Reported measurements

Experiments find that BAsO4 (at 589 nm, tetragonal, least principal value) has a refractive index of 1.681.

Experiment gives Rb2Cu(SO4)2(H2O)6 (at 718 nm, least principal value) a refractive index of 1.4844.